Measured properties

Experiment gives Os (P63/mmc, hcp) a unit cell of a = 2.72 Å, c = 4.33 Å.
Experiment gives Pb2Cu(OH)(AsO4)(SO4) (arsentsumebite) a unit cell of a = 7.84 Å, b = 5.92 Å, c = 8.85 Å.
Experiments find that FeGe (P213, B20) has a unit cell of a = 4.7 Å.
Experiments find that KH2AsO4 (I-42d, tetragonal, 420 K) has a unit cell of a = 7.65 Å, c = 7.2 Å.
Experiment gives (UO2)Cs2P2O7 a unit cell of a = 12.67 Å, b = 12.81 Å, c = 6.15 Å.
Experiment gives Ru (P63/mmc, hcp, 293 K) a unit cell of a = 2.7 Å, c = 4.27 Å.
Experiments find that C12.2OsCl3 (stage 2 graphite intercalation compound, c-axis identity period (layer repeat)) has a unit cell of c = 12.7 Å.
Experiments find that YBa2Cu2.7Fe0.3O7.02 (ceramic, 123, tetragonal) has a unit cell of a = 3.87 Å, c = 11.66 Å.